Experimental results

Mn3Al2(SiO4)3 (Ia-3d, spessartite garnet) by measurement -> density 4.2 g/cm³